P4O10 (H-form) was studied experimentally, and its heat of fusion equals 6.5 kcal/mol.
HBr (solid) was studied experimentally, and its heat of fusion equals 0.56 kcal/mol.